Values from experiment

formula & method & refractive index \\
\hline
Sr3(Ga(OH)6)2 (at 589 nm) & experiment & 1.625 \\
BaSO4 (at 589 nm, barite, mean index) & experiment & 1.637 \\